composition, source, defect level below the conduction band [eV]
"SiC (P63mc, 6H, acceptor, V4+/V3+, V3 level, for V)", lab-measured, 0.7